Experimental results

Measurements on Al2O3 (sapphire, effective diffusion of oxygen vacancies, reducing carbon-containing anneal, for O, 1970 to 2270 K) yield an activation energy of diffusion of 470 kJ/mol. By experiment, one obtains for Fe0.726Cr0.274 (polycrystal, for S, 1123 to 1473 K) an activation energy of diffusion of 171 kJ/mol. Measurements on Al (for Tl, 737 to 862 K) yield an activation energy of diffusion of 153 kJ/mol. Measurements on Cu (fcc, for Co) yield an activation energy of diffusion of 226 kJ/mol. Measurements on Al (0.085-0.17 at.% Cu, for Cu, 730 to 840 K) yield an activation energy of diffusion of 137 kJ/mol. Measurements on Cu (vacancy mechanism, for Zn) yield an activation energy of diffusion of 184 kJ/mol. Measurements on Ti3Al (P63/mmc, D0_19, for Nb) yield an activation energy of diffusion of 339 kJ/mol. By experiment, one obtains for Ni (for Mn, 1400 to 1600 K) an activation energy of diffusion of 281 kJ/mol. By experiment, one obtains for Fe (Fm-3m, γ, fcc, A1, for Fe, 1335 to 1666 K) an activation energy of diffusion of 270 kJ/mol. Measurements on V0.02Zr0.98 (polycrystal, for Zr, 1166 to 1480 K) yield an activation energy of diffusion of 121 kJ/mol. By experiment, one obtains for Cu (for Co, 974 to 1350 K) an activation energy of diffusion of 226 kJ/mol. Measurements on Cd (for Cd, 403 to 553 K) yield an activation energy of diffusion of 80 kJ/mol.